Measured properties

BrF5 (solid, basal F of square-pyramidal molecule, for Br-F) by measurement -> bond length 1.78 Å
BaSn2S3 (Sn4 site, shortest of three bonds, for Sn-S) by measurement -> bond length 2.44 Å